Experimental results

composition	density (experimental) [g/cm³]
Ti0.9064Cr0.0936 (β, brine quenched)	4.7
Ce3S4 (293 K)	5.5